Q: What band gap has been measured for BiOI (approximate)?
A: 1.8 eV.

Task: give the experimental result for Fe2TiO5 (Cmcm, pseudobrookite).
Answer: band gap 2.3 eV

Q: What band gap has been measured for Gd2Ti2O7 (Fd-3m, cubic pyrochlore)?
A: 3.5 eV.

Q: What band gap has been measured for ZnSiP2 (chalcopyrite, pseudodirect, lowest interband transition A)?
A: 2.1 eV.

Task: give the experimental result for AlSb (indirect, 300 K).
Answer: band gap 1.6 eV

Q: What band gap has been measured for Cs2TiI2Br4?
A: 1.4 eV.

Task: give the experimental result for GaSb (direct).
Answer: band gap 0.7 eV

Q: What band gap has been measured for Cr2O3 (crystalline counterpart of passive film)?
A: 3.3 eV.

Task: give the experimental result for CuNbO3 (approximate).
Answer: band gap 2.0 eV

Task: give the experimental result for Sn20.5As22I8 (clathrate-I, face-centred 2x2x2 superstructure, thermal gap from intrinsic conductivity, temperature-dependent conductivity).
Answer: band gap 0.5 eV

Task: give the experimental result for AlAs (F-43m, sphalerite, 298 K).
Answer: band gap 2.2 eV

Task: give the experimental result for CsZnDyTe3 (approximate value).
Answer: band gap 2.1 eV

Task: give the experimental result for GaN (hexagonal, direct, 300 K).
Answer: band gap 3.4 eV

Q: What band gap has been measured for TlBr?
A: 2.5 eV.

Q: What band gap has been measured for Bi14Rh3I9 (low temperature, at the cleaved surface, STS)?
A: 0.2 eV.

Q: What band gap has been measured for KBr (Fm-3m, film, rocksalt, direct, interband threshold above exciton peak, optical absorption, 80 K)?
A: 7.8 eV.